Reported measurements

By experiment, one obtains for W (373 K) a Seebeck coefficient of 4.2 μV/K.

Measurements on FeNi2S4 (298 K) yield a Seebeck coefficient of -5 μV/K.

Measurements on Ag6.5Sb6.5Ge37Te50 (1.5e+21 carriers per cm³, cubic, p-type, carrier density at 300 K, 720 K) yield a Seebeck coefficient of 200 μV/K.

Measurements on Bi40Te58.5Se1.5 (4.3e+19 carriers per cm³, n-type, in the basal plane, 300 K) yield a Seebeck coefficient of -230 μV/K.

By experiment, one obtains for Nb (200 K) a Seebeck coefficient of 0.65 μV/K.

Measurements on Pd (Fm-3m, fcc, absolute) yield a Seebeck coefficient of -9.54 μV/K.

By experiment, one obtains for VO2 (high-temperature, metallic phase, above transition, 373 K) a Seebeck coefficient of -21 μV/K.

By experiment, one obtains for Tl2Ba2Ca0.8Y0.2Cu2O8 (ceramic, Tl-2212, nominal cations, 300 K) a Seebeck coefficient of 19 μV/K.

Measurements on Ni (150 K) yield a Seebeck coefficient of -11 μV/K.

By experiment, one obtains for Mn0.05Ti0.95O (metallic composition, 298 K) a Seebeck coefficient of -6.8 μV/K.

Measurements on Re (older Pb reference scale, 80 K) yield a Seebeck coefficient of 0.08 μV/K.

By experiment, one obtains for Bi2Se3 (2.6e+18 carriers per cm³, n-type, zero magnetic field, approximate, printed as magnitude, 27.5 K) a Seebeck coefficient of -52 μV/K.